Measured properties

PbZrO3 (film, Zr 3d3/2 (higher-energy peak of doublet), film not fully crystallised, for Zr) by measurement -> core-level binding energy 184.1 eV
CsF (3d3/2, for Cs) by measurement -> core-level binding energy 738.6 eV
Ge (3d, average of unresolved doublet, for Ge) by measurement -> core-level binding energy 29 eV
BiOCl0.5Br0.5 (powder, 4f7/2, nanosheets, for Bi) by measurement -> core-level binding energy 159.4 eV
Bi2WO6 (powder, 1s, C 1s at 284.8 eV, for O) by measurement -> core-level binding energy 530 eV
Sn2S3 (3d5/2, for Sn) by measurement -> core-level binding energy 486.4 eV
WS2 (2p3/2, for S) by measurement -> core-level binding energy 163 eV
AlF3 (powder, ϑ, Al 2s, referenced to Au 4f7/2 at 84 eV, for Al) by measurement -> core-level binding energy 122.3 eV
C3N4 (powder, graphitic, C 1s, C-N-C carbon, for C) by measurement -> core-level binding energy 288.2 eV
Se (3p3/2, for Se) by measurement -> core-level binding energy 161.9 eV
Na2WO4(H2O)2 (4f7/2, for W) by measurement -> core-level binding energy 36.4 eV
Pr (3d3/2, for Pr) by measurement -> core-level binding energy 951 eV